{"formula": "Ge (gamma-irradiated at 280 K, Li doped, for divacancy-Li complex)", "source": "experimental", "defect level above the valence band [meV]": 100}
{"formula": "Ge (for Au)", "source": "experimental", "defect level above the valence band [meV]": 50}
{"formula": "C (diamond, acceptor, natural type IIb crystal, for B)", "source": "experimental", "defect level above the valence band [meV]": 368}
{"formula": "ZnO (film, 8.2e+17 carriers per cm³, acceptor, Sb-related, activation energy, p-type Sb-doped, 298-448 K, for Sb)", "source": "experimental", "defect level above the valence band [meV]": 158}